Values from experiment

- SiC (ceramic, typical technical ceramic): density (measured) 3210 kg/m³
- BeO (ceramic, typical technical ceramic): density (measured) 2989 kg/m³
- Zn (rolled, approximate): density (measured) 7180 kg/m³
- LaC2 (I4/mmm, CaC2 type): density (measured) 5290 kg/m³
- Al(OH)3 (P21/c, bayerite, α, 293 K): density (measured) 2529 kg/m³
- Pu (100 K): density (measured) 20170 kg/m³
- PbTe (Fm-3m, halite): density (measured) 8272 kg/m³
- Au (commercially pure): density (measured) 19300 kg/m³
- Si (high purity, 1500 K): density (measured) 2295.5 kg/m³
- Dy2Ti2O7 (Fd-3m): density (measured) 6870 kg/m³
- C (Fd-3m, diamond, natural diamond): density (measured) 3520 kg/m³
- TiO2 (P42/mnm, rutile, 300 K): density (measured) 4260 kg/m³
- (ZrO2)0.8792(Y2O3)0.1208 (cubic, 293 K): density (measured) 5932 kg/m³
- BaTiO3 (tetragonal): density (measured) 6000 kg/m³
- V (300 K): density (measured) 6050 kg/m³
- TiO2 (Pbca, brookite, calculated from lattice parameters): density (measured) 4130 kg/m³
- YbAs (Fm-3m, NaCl structure): density (measured) 8520 kg/m³
- PbO2: density (measured) 9375 kg/m³
- Ar (solid, 20 K): density (measured) 1765 kg/m³
- ZnO: density (measured) 5676 kg/m³
- KBrO3 (291 K): density (measured) 3270 kg/m³
- Cr (298 K): density (measured) 7194 kg/m³
- Pa (polycrystal, 500 K): density (measured) 15280 kg/m³
- Al (99.75% pure, 293 K): density (measured) 2700 kg/m³
- NH4Cl (solid, 298 K): density (measured) 1519 kg/m³
- CaTiO3 (orthorhombic perovskite): density (measured) 4044 kg/m³
- Ar (fcc): density (measured) 1656 kg/m³
- Cu: density (measured) 8933 kg/m³
- Mg0.84Fe0.16SiO3 (orthorhombic): density (measured) 3335 kg/m³
- SiC (trigonal, 293 K): density (measured) 3217 kg/m³
- NH4Cl (solid, 293 K): density (measured) 1536 kg/m³